Measured properties

Bi0.6Sb1.4Te3 (p-type, Te-doped, 300 K) by measurement -> thermal conductivity 0.015 W/(cm K)
C (graphite, in the basal plane, 2000 K) by measurement -> thermal conductivity 2.5 W/(cm K)
ZnS (CVD) by measurement -> thermal conductivity 0.17 W/(cm K)
BeO (polycrystal, recommended values, 99.5% pure, 98% dense, 200 K) by measurement -> thermal conductivity 4.24 W/(cm K)
TiC (sample density 4.77 g/cm3, 1188 K) by measurement -> thermal conductivity 0.389 W/(cm K)
Pb (purity at least 99.9%, 200 K) by measurement -> thermal conductivity 0.366 W/(cm K)
Ta (purity at least 99.9%, 1000 K) by measurement -> thermal conductivity 0.602 W/(cm K)
W (bcc, 298 K) by measurement -> thermal conductivity 1.91 W/(cm K)